Measured properties

Experiment gives MoCl5 (298 K) a density of 2928 kg/m³.
Experiment gives BeO (ceramic, substrate ceramic) a density of 3000 kg/m³.